Reported measurements

Pb (Fm-3m, fcc, radiogenic lead from uranium ores, atomic weight 206.3) was studied experimentally, and its density equals 11.288 g/cm³. As measured, Cs2U4O12 (α, rhombohedral, calculated from X-ray cell) is found to have a density of 7.107 g/cm³. As measured, Mg2SiO4 (Fd-3m, ringwoodite, calculated (X-ray) density, Mg end-member) is found to have a density of 3.56 g/cm³. MnTiO3 (R-3, pyrophanite, calculated from lattice constants) was studied experimentally, and its density equals 4.58 g/cm³. Ba7Ga4Sb9 (orthorhombic, experimental, not from X-ray cell) was studied experimentally, and its density equals 5.54 g/cm³. As measured, Hg2GeSe4 (low-temperature tetragonal, calculated from lattice parameters, 150 K) is found to have a density of 7.241 g/cm³. Al2(UO2)3(PO4)2(OH)6(H2O)10 (phuralumite) was studied experimentally, and its density equals 3.5 g/cm³. As measured, Ge (diamond, 293 K) is found to have a density of 5.36 g/cm³.